It takes about 3.38 eV to lift an electron across the band gap of Cs2CdGe3S8. With a band gap of around 1.63 eV, Cu2ZnGeSe4 is a semiconductor. Li2BaGeS4 is a wide-gap material. Its band gap is about 3.66 eV. Li2PbGeS4 possesses a band gap of 2.41 eV.